- SiO2 (quartz, right-handed quartz, class 32): piezoelectric coefficient d26 (experimental) 4.6 pC/N
- Ca3TaGa3Si2O14 (langasite type, effective value in rotated (YXl)-25° cut, maximum over rotation angle): piezoelectric coefficient d26 (experimental) 12 pC/N